Reported measurements

In the laboratory, Tb0.5La0.5Sc3(BO3)4 (R32, huntite) shows a unit cell of a = 9.803 Å, c = 7.96 Å.

According to lab measurements, Mg5Tl2 (D8g) has a unit cell of b = 7.3 Å, c = 6.16 Å.

According to lab measurements, Zr7Ni10 (orthorhombic) has a unit cell of a = 12.386 Å.

According to lab measurements, Nd1.333P2Se6 (NaYb[P2S6] type, triclinic cell) has a unit cell of a = 6.824 Å, b = 7.58 Å, c = 9.61 Å.

According to lab measurements, Ni(OH)2 (powder, β, commercial battery powder, possibly lightly doped, 298 K) has a unit cell of c = 4.585 Å.

In the laboratory, MoMn2 (tetragonal) shows a unit cell of a = 9.1 Å, c = 4.74 Å.

In the laboratory, Bi2Se3 (rhombohedral, 298 K) shows a unit cell of a = 4.143 Å, c = 28.676 Å.

According to lab measurements, S (polymeric, orthorhombic) has a unit cell of a = 8.11 Å, b = 9.2 Å.

In the laboratory, Mg3Hg (P63/mmc, Na3As type) shows a unit cell of a = 4.83 Å, c = 8.62 Å.

In the laboratory, HgTlS2 (tetragonal, compound not found in later study) shows a unit cell of a = 12.2 Å, c = 6.6 Å.

According to lab measurements, Ce (Im-3m, δ, bcc, phase not stable at room temperature, measurement temperature unclear) has a unit cell of a = 4.11 Å.

In the laboratory, TlBa2CaCu2O7 (P4/mmm) shows a unit cell of a = 3.833 Å, c = 12.68 Å.

According to lab measurements, In2Mo6Te6 (P63/m) has a unit cell of a = 9.342 Å.

According to lab measurements, (ZnS)0.895(CuInS2)0.105 (F-43m, zincblende) has a unit cell of a = 5.433 Å.

According to lab measurements, (SnSe)1.15(V1.42Se2)4 (film) has a unit cell of c = 30.12 Å.

In the laboratory, FeOHSO4 (powder, chemical unit cell, 4.2 K) shows a unit cell of b = 6.33 Å, c = 7.1 Å.

In the laboratory, B2O3 (powder, boron oxide-I) shows a unit cell of a = 4.334 Å, c = 8.334 Å.

According to lab measurements, La0.8Sr0.2Ga0.83Mg0.17O2.815 (ceramic, primitive cubic, oxygen content nominal, printed as 3-delta) has a unit cell of a = 3.93 Å.

According to lab measurements, Sn(SeO3)2 (β, monoclinic) has a unit cell of a = 4.784 Å, b = 8.529 Å, c = 6.943 Å.

In the laboratory, U (β) shows a unit cell of a = 10.759 Å, c = 5.656 Å.

In the laboratory, Li (Im-3m, bcc, 293 K) shows a unit cell of a = 3.509 Å.

In the laboratory, TaB2 (P6/mmm, C32) shows a unit cell of a = 3.09 Å, c = 3.28 Å.

According to lab measurements, Al8Fe2Si (hexagonal) has a unit cell of a = 12.3 Å, c = 26.3 Å.

According to lab measurements, VO (Fm-3m, NaCl type, varies with oxygen content, 1073 K) has a unit cell of a = 4.062 Å.

In the laboratory, LiCoO2 (R-3m, α-NaFeO2 type) shows a unit cell of a = 2.819 Å, c = 14.069 Å.

In the laboratory, Nd(OH)2Cl (1s monoclinic) shows a unit cell of a = 6.189 Å.

According to lab measurements, SnFe3C (Pm-3m, cubic antiperovskite) has a unit cell of a = 3.867 Å.

In the laboratory, TbRhO3 (orthorhombic) shows a unit cell of a = 5.254 Å, b = 5.749 Å, c = 7.623 Å.

In the laboratory, (NH4)2MnCl6 (Fm-3m, K2PtCl6 type) shows a unit cell of a = 9.8 Å.

In the laboratory, MnO2 (Fd-3m, spinel (λ)) shows a unit cell of a = 8.029 Å.

In the laboratory, Mn1.02CoGe0.98 (powder, TiNiSi type, 298 K) shows a unit cell of a = 5.94 Å, b = 3.831 Å, c = 7.062 Å.

According to lab measurements, Mn3O4 (I41/amd, α, hausmannite, tetragonal, large F-centred cell, approximate) has a unit cell of a = 8.14 Å.